Values from experiment

When Se (trigonal, 300 K) is measured, the elastic constant C14 is 6.2 GPa.
When SiO2 (quartz) is measured, the elastic constant C14 is 18 GPa.
When NaAlSi3O8 (low albite, triclinic; x2 parallel to b, x1 perpendicular to b and c) is measured, the elastic constant C14 is 5.1 GPa.
Researchers measured Bi (trigonal, adiabatic, 298 K) and found that its elastic constant C14 is 7.2 GPa.